Experimental results

compound, source, unit cell
CuLa3GeSe7 (hexagonal), measured, a = 10.62 Å
Mg2P2O7, measured, "a = 13.28 Å, b = 8.36 Å, c = 9.06 Å"
Cu4Sn7S16 (trigonal), measured, a = 7.372 Å
"Ba3ZnNb2O9 (ceramic, cubic perovskite, 298 K)", measured, a = 4.093 Å
Ca(La0.5Nb0.5)O3 (monoclinic), measured, "a = 4.07 Å, b = 4.07 Å, c = 4.07 Å"
Ge2Bi2Te5 (trigonal), measured, "a = 4.299 Å, c = 17.335 Å"
Fe1.84Mg0.08Mn0.08Ca0.004SiO4 (olivine), measured, "a = 4.816 Å, b = 10.469 Å, c = 6.099 Å"
GdNbO4 (M (monoclinic)), measured, "a = 5.37 Å, b = 11.09 Å, c = 5.11 Å"
"EuSm2S4 (I-43d, Th3P4 type)", measured, a = 8.558 Å
"Na2CuP1.5As0.5O7 (powder, β-Na2CuP2O7 type, alternative monoclinic cell setting with beta 147.24 deg, 298 K)", measured, "a = 14.869 Å, b = 5.759 Å, c = 13.596 Å"
"(LaS)1.20CrS2 (misfit layer, CrS2 layer subcell)", measured, b = 3.44 Å
U3Si (cubic), measured, a = 4.346 Å